Measured properties

EuO (Fm-3m, rocksalt, for Eu-O) by measurement -> bond length 2.6 Å
BiI3 (R-3, D0_5, for Bi-I) by measurement -> bond length 3 Å
Ca2AsO4Cl (Pbcm, spodiosite, shortest, Ca(2)-Cl, for Ca-Cl) by measurement -> bond length 2.8 Å
CaS (for Ca-S) by measurement -> bond length 2.9 Å